Reported measurements

[measured] Sn (mean over 0-100 C, 273 to 373 K): heat capacity = 26.84 J/(mol K)
[measured] Mo (mean over 0-100 C, 273 to 373 K): heat capacity = 24.1 J/(mol K)
[measured] CoF2 (P42/mnm, rutile, 298 K): heat capacity = 69.06 J/(mol K)
[measured] FeOOH (goethite): heat capacity = 74.32 J/(mol K)
[measured] SiO2 (stishovite, 298 K): heat capacity = 42.99 J/(mol K)
[measured] MgCr2O4 (298 K): heat capacity = 127 J/(mol K)
[measured] ZrB2 (P6/mmm, AlB2 type): heat capacity = 44.3 J/(mol K)
[measured] Sr (from polynomial fit against temperature, 298 K): heat capacity = 26.622 J/(mol K)
[measured] WO3 (298 K): heat capacity = 73.76 J/(mol K)
[measured] As (crystalline, mean over range, 294 to 341 K): heat capacity = 26 J/(mol K)
[measured] KHF2: heat capacity = 76.94 J/(mol K)
[measured] Cr2O3 (mean over 0 to 100 C, 273 to 373 K): heat capacity = 114 J/(mol K)
[measured] As (mean specific heat): heat capacity = 25.5 J/(mol K)
[measured] CdTe (F-43m, zincblende, 300 K): heat capacity = 49.8 J/(mol K)
[measured] MgCO3 (magnesite, 291 K): heat capacity = 75 J/(mol K)
[measured] NiO (trigonal, 298 K): heat capacity = 44.38 J/(mol K)